Reported measurements

- (NH4)3PO4(H2O)3 (298 K): formation enthalpy (measured) -612.8 kcal/mol
- AuCd (298.15 K): formation enthalpy (measured) -9.28 kcal/mol
- Al2Se3 (298 K): formation enthalpy (measured) -135.5 kcal/mol
- MnS (green, 298 K): formation enthalpy (measured) -48.8 kcal/mol
- KNH2 (298 K): formation enthalpy (measured) -28.3 kcal/mol
- FeS2 (pyrite, 298 K): formation enthalpy (measured) -38.62 kcal/mol
- C (amorphous, highly dispersed, made from C3F8 + Na, 298 K): formation enthalpy (measured) 5.4 kcal/mol
- SrI2 (298 K): formation enthalpy (measured) -136.1 kcal/mol
- BaSi2 (298 K): formation enthalpy (measured) -36.6 kcal/mol
- FeSiO3 (298 K): formation enthalpy (measured) -285.89 kcal/mol
- CuWO4 (298 K): formation enthalpy (measured) -250 kcal/mol
- SeCl4 (from amorphous selenium): formation enthalpy (measured) -46.16 kcal/mol